{"formula": "HClO4(H2O)3 (β)", "source": "lab-measured", "melting point [°C]": -43}
{"formula": "NaPO3", "source": "lab-measured", "melting point [°C]": 640}
{"formula": "BrOSO2F", "source": "lab-measured", "melting point [°C]": -32}
{"formula": "S (monoclinic)", "source": "lab-measured", "melting point [°C]": 120}
{"formula": "FeSn2 (incongruent (peritectic))", "source": "lab-measured", "melting point [°C]": 496}
{"formula": "Ce2V2O8", "source": "lab-measured", "melting point [°C]": 1830}
{"formula": "Cd3Bi10S18 (incongruent)", "source": "lab-measured", "melting point [°C]": 817}
{"formula": "W (fibre)", "source": "lab-measured", "melting point [°C]": 3400}